| formula | cohesive energy [eV per atom], measured |
|---|---|
| Cd (P63/mmc, hcp) | 1.16 |
| La2O3 (atomization enthalpy at 298 K, from measured heats, 298 K) | 6.98 |
| Li (bcc, sublimation energy) | 1.59 |
| Os | 8 |
| CoF3 | 3.77 |
| Ru (0 K) | 6.74 |
| VF4 | 4.63 |
| Xe (solid, sublimation energy at 0 K, 0 K) | 0.167 |
| K | 0.94 |
| Si (diamond, sublimation enthalpy at 298 K, 298 K) | 4.664 |
| Al (sublimation energy) | 3.4 |
| W (bcc, sublimation energy, Einstein model analysis) | 8.81 |